Laboratory data

## Mn3Ga (I4/mmm, tetragonal D0_22, approximate value)
Experimental results
saturation moment per atom: 0.25 μB

## Na2NiInF7 (spontaneous moment, extrapolated to 0 K)
Experimental results
saturation moment per atom: 0.00245 μB

## MnCr2O4 (Fd-3m, spinel, 0 K)
Experimental results
saturation moment per atom: 0.166 μB

## Co (fcc)
Experimental results
saturation moment per atom: 1.75 μB

## MnSb (P63/mmc, B8_1 (NiAs type), given as 2S per Mn, below Curie point)
Experimental results
saturation moment per atom: 1.75 μB

## Sr2FeMoO6 (double perovskite, bulk, reduced by Fe/Mo anti-site disorder)
Experimental results
saturation moment per atom: 0.35 μB

## Co64V15Si16Al5 (martensite, spontaneous magnetization, 6 K)
Experimental results
saturation moment per atom: 0.0975 μB

## ErMn2 (P63/mmc, hexagonal Laves C14, extrapolated value)
Experimental results
saturation moment per atom: 2.62 μB

## Y3Al0.333Fe4.667O12 (garnet)
Experimental results
saturation moment per atom: 0.175 μB

## MnNiSi0.2Ge0.8 (at 21.6 kOe, 4.2 K)
Experimental results
saturation moment per atom: 0.893 μB

## GdCo9Si2
Experimental results
saturation moment per atom: 0.15 μB

## MgFe2O4 (Fd-3m, spinel, furnace cooled, mostly inverse spinel)
Experimental results
saturation moment per atom: 0.183 μB

## Ni1.5Cr(CN)6 (powder, Prussian blue type, fcc, per formula unit without water; hydrated)
Experimental results
saturation moment per atom: 0.384 μB

## Bi0.85Ca0.15Ti0.25625Fe0.6375Mg0.10625O3 (perovskite, weak ferromagnetism from canted moments, 298 K)
Experimental results
saturation moment per atom: 0.00124 μB

## Ni44Mn38Ga18 (5 K)
Experimental results
saturation moment per atom: 0.765 μB

## Fe0.71Co0.29 (Fe:Co 7:3 by mass)
Experimental results
saturation moment per atom: 2.5 μB